Experimental results

Task: give the experimental result for Pt (crystal-vapor).
Answer: mean surface energy 3 J/m²

Q: What mean surface energy has been measured for Ga (283 to 293 K)?
A: 0.767 J/m².

Q: What mean surface energy has been measured for Au (at melting point, in vacuum)?
A: 1.41 J/m².

Task: give the experimental result for LiF (78 K).
Answer: mean surface energy 0.34 J/m²

Task: give the experimental result for Fe.
Answer: mean surface energy 2.4 J/m²

Q: What mean surface energy has been measured for Na (Im-3m, polycrystal, bcc)?
A: 0.273 J/m².

Q: What mean surface energy has been measured for Si3N4 (powder, clean powder surface)?
A: 1.8 J/m².

Q: What mean surface energy has been measured for TiC (in vacuum or inert atmosphere, 1373 K)?
A: 1.19 J/m².

Q: What mean surface energy has been measured for Au (solid-vapour, average over orientations, at high temperature)?
A: 1.4 J/m².

Q: What mean surface energy has been measured for Au?
A: 1.51 J/m².

Task: give the experimental result for Ni (fcc, value for 0 K, 0 K).
Answer: mean surface energy 2.27 J/m²

Task: give the experimental result for Al2O3 (ceramic, Co auxiliary liquid, 1923 K).
Answer: mean surface energy 0.752 J/m²

Q: What mean surface energy has been measured for CeO2 (powder, surface enthalpy, anhydrous surface, from nanoparticles)?
A: 1.16 J/m².

Task: give the experimental result for TiO2 (P42/mnm, rutile, surface enthalpy, from calorimetry of nanocrystalline samples).
Answer: mean surface energy 2.2 J/m²

Q: What mean surface energy has been measured for In (high temperature, printed temperature unit doubtful)?
A: 0.674 J/m².

Task: give the experimental result for Zn (at melting point).
Answer: mean surface energy 0.83 J/m²

Task: give the experimental result for Au (in vacuum, 1243 K).
Answer: mean surface energy 1.45 J/m²

Task: give the experimental result for Au (solid-vapour, without chemisorbed oxygen).
Answer: mean surface energy 1.37 J/m²

Task: give the experimental result for Au (generally measured just below melting point).
Answer: mean surface energy 1.4 J/m²

Task: give the experimental result for Au (solid-vapor, at the melting point).
Answer: mean surface energy 1.39 J/m²

Task: give the experimental result for Ni (1523 K).
Answer: mean surface energy 1.85 J/m²

Task: give the experimental result for Au (solid, at elevated temperature).
Answer: mean surface energy 1.3 J/m²

Q: What mean surface energy has been measured for Cu (reported as surface stress, near melting point, in He or H2, 1223 K)?
A: 1.77 J/m².

Task: give the experimental result for Ag (corrected for transverse grain boundaries in foils, 923 to 1123 K).
Answer: mean surface energy 1.31 J/m²